{"formula": "La2Be2O5 (along b)", "source": "measured", "static permittivity": 25.9}
{"formula": "Ca0.3Li0.2Nd0.3Dy0.1TiO3 (ceramic, microwave frequency)", "source": "measured", "static permittivity": 97.6}
{"formula": "BaCO3 (witherite, at 75 cm wavelength, along b)", "source": "measured", "static permittivity": 7.5}
{"formula": "Ca3Fe2(SiO4)3 (andradite garnet)", "source": "measured", "static permittivity": 8.2}
{"formula": "Ba4.16Pb1.173Nd8.444Ti18O54 (ceramic, microwave frequency)", "source": "measured", "static permittivity": 88}
{"formula": "La3Ga5SiO14 (Ca3Ga2Ge4O14 type, in the basal plane)", "source": "measured", "static permittivity": 19.2}
{"formula": "BaTiO3 (tetragonal perovskite, along a, 298 K)", "source": "measured", "static permittivity": 4000}
{"formula": "Sr6Ta2O11", "source": "measured", "static permittivity": 14.3}
{"formula": "CaTiO3 (film, ultrathin film, fully crystalline, 298 K)", "source": "measured", "static permittivity": 105}
{"formula": "LaGaO3 (orthorhombic, 298 K)", "source": "measured", "static permittivity": 25}
{"formula": "ZnTe", "source": "measured", "static permittivity": 9.67}
{"formula": "Ba4Sm8Li4Ti18O54 (ceramic, microwave frequency)", "source": "measured", "static permittivity": 94.8}
{"formula": "Pb0.8Sn0.2Te (approximate)", "source": "measured", "static permittivity": 400}
{"formula": "PbMg0.2333Nb0.4667Ti0.3O3 (commercial PMN-30PT, SICCAS, [001]-oriented, along [001])", "source": "measured", "static permittivity": 6000}
{"formula": "PbZr0.53Ti0.47O3 (film, 1 kHz-1 MHz, low field)", "source": "measured", "static permittivity": 1700}
{"formula": "MgCo2(VO4)2 (ceramic, at microwave frequency)", "source": "measured", "static permittivity": 9.4}
{"formula": "Yb2BaCu0.75Zn0.25O5 (ceramic, microwave frequency)", "source": "measured", "static permittivity": 11.7}
{"formula": "Pb0.9La0.1(Zr0.65Ti0.35)0.975O3 (ceramic, PLZT 10/65/35)", "source": "measured", "static permittivity": 5100}
{"formula": "Pb0.988(Ti0.48Zr0.52)0.976Nb0.024O3 (ceramic, perovskite, tetragonal, poled, clamped (constant strain), perpendicular to poling axis, in the basal plane)", "source": "measured", "static permittivity": 916}
{"formula": "PbZr0.53Ti0.47O3 (film, sol-gel film on Pt)", "source": "measured", "static permittivity": 2000}
{"formula": "La5AlTi3O15 (ceramic, at microwave frequency)", "source": "measured", "static permittivity": 33}
{"formula": "BN (ceramic, hot-pressed, at 10 GHz, 773 K)", "source": "measured", "static permittivity": 4.15}
{"formula": "Ba0.27Sr0.73Zr0.963Ti0.027Ta0.01O3 (ceramic, microwave frequencies)", "source": "measured", "static permittivity": 20}
{"formula": "PbMg0.2267Nb0.4533Ti0.32O3 (K3, along poling axis)", "source": "measured", "static permittivity": 4600}